Experiments find that AgY (Pm-3m, CsCl type, 298 K) has a unit cell of a = 3.62 Å. Experiment gives AgBr (fcc) a unit cell of a = 5.77 Å. Experiment gives Fe4N (film, γ', 163 nm polycrystalline film on Si(100)) a unit cell of a = 3.798 Å. Experiments find that Th(WO4)2 (γ, orthorhombic) has a unit cell of a = 9.72 Å, b = 10.38 Å, c = 14.52 Å.